Researchers measured PuNi5 (P6/mmm, CaZn5 type) and found that its unit cell is a = 4.87 Å, c = 3.97 Å.
Researchers measured NiP3 (NiP3 type, annealed at 200 C, traces of NiP2) and found that its unit cell is a = 7.82 Å.